Values from experiment

Co2MnSi (Fm-3m, polycrystal, L21, bulk sample) by measurement -> saturation moment per atom 1.2 μB
Fe0.65Co0.35 (long-range ordered by prolonged annealing, 293 K) by measurement -> saturation moment per atom 2.4 μB